Band gap
- Cs2PbI2Cl2: 3.04 eV
- CsGeI3: 1.6 eV